Experimental results

[measured] Mo (293 K): thermal conductivity = 146.7 W/(m K)
[measured] Sn24P19.3I8 (Pm-3n, type I clathrate, 300 K): thermal conductivity = 1.8 W/(m K)
[measured] CaO (0% porosity, 873 K): thermal conductivity = 8.37 W/(m K)
[measured] BeO (ceramic, 99% BeO, 2.9 g/cm3, 373 K): thermal conductivity = 167 W/(m K)
[measured] Ti (polycrystal, 200 K): thermal conductivity = 24.5 W/(m K)
[measured] NaNO2 (298 K): thermal conductivity = 2.2 W/(m K)
[measured] V (273 to 373 K): thermal conductivity = 35.6 W/(m K)
[measured] Si3N4 (ceramic, high-conductivity sintered grade, contains sintering additives): thermal conductivity = 140 W/(m K)
[measured] Ni (commercial purity, 99.0% min, 373 K): thermal conductivity = 83.7 W/(m K)
[measured] (SnS)1.2(Cu0.02Ti0.98S2)2 (misfit layered, lattice part, in the basal plane, 720 K): thermal conductivity = 0.6 W/(m K)
[measured] Al2O3 (R-3c, ceramic, corundum, brick, density 3.75 g/cm3, not fully dense, 1473 K): thermal conductivity = 4.768 W/(m K)
[measured] Mg (99+ purity, 298 K): thermal conductivity = 160 W/(m K)
[measured] SiC (ceramic, pressureless sintered, 0% open porosity, 373 K): thermal conductivity = 75 W/(m K)
[measured] Ag (solid at the melting point, 1235 K): thermal conductivity = 362 W/(m K)
[measured] SiC (ceramic, commercial dense grade, nil apparent porosity, 473 K): thermal conductivity = 102 W/(m K)
[measured] Cu0.686Zn0.314 (approximate value, 194 K): thermal conductivity = 92 W/(m K)
[measured] Si3N4 (ceramic, gas-pressure sintered 1900 °C 2 h, Yb2O3 + MgSiN2 additives, 298 K): thermal conductivity = 103 W/(m K)
[measured] Cu (annealed, 333.15 K): thermal conductivity = 378 W/(m K)
[measured] Ta2Al: thermal conductivity = 11.1 W/(m K)
[measured] Fe (73 K): thermal conductivity = 193 W/(m K)
[measured] Al2O3 (ceramic, 96% purity alumina): thermal conductivity = 21 W/(m K)
[measured] BeO (ceramic, unirradiated, 673 K): thermal conductivity = 125 W/(m K)
[measured] YB48 (YB66 type, 300 K): thermal conductivity = 2.3 W/(m K)
[measured] SiO2 (amorphous, 273 K): thermal conductivity = 1.389 W/(m K)